Ni3S2 (R32, powder, low-temperature modification (heazlewoodite), shorter pair of the distorted NiS4 tetrahedron, for Ni-S) | lab-measured | bond length 2.25 Å
Cs2MnCl4(H2O)2 (P-1, for Mn-O) | lab-measured | bond length 2.13 Å
Co(NH3)5(S2O3)Cl(H2O) (Pnma, shortest of three Co-N distances, for Co-N) | lab-measured | bond length 1.959 Å
K2PdCl4 (for Pd-Cl) | lab-measured | bond length 2.29 Å
ZrF3 (for Zr-F) | lab-measured | bond length 1.98 Å
U (α, oC4, for U-U, 298 K) | lab-measured | bond length 2.753 Å
(BrF2)(SbF6) (average within the cation, for Br-F) | lab-measured | bond length 1.69 Å
NiAs (P63/mmc, NiAs type, for Ni-Ni) | lab-measured | bond length 2.5 Å
RbBr (Pm-3m, CsCl type, grown from aqueous solution on oriented silver film, for Rb-Br) | lab-measured | bond length 3.53 Å
Pr (for Pr-Pr) | lab-measured | bond length 3.64 Å
Mg2P2O7 (mean metal-anion distance, for Mg-O) | lab-measured | bond length 2.105 Å
Mn (Fm-3m, γ (fcc), for Mn-Mn) | lab-measured | bond length 2.73 Å
VO2 (P42/mnm, rutile (R), shortest of two distances in the VO6 octahedron, for V-O) | lab-measured | bond length 1.9211 Å
AuBe5 (F-43m, AuBe5 type, for Be-Be) | lab-measured | bond length 2.37 Å
NiO (NaCl type, for Ni-O) | lab-measured | bond length 2.09 Å
Ir (for Ir-Ir) | lab-measured | bond length 2.708 Å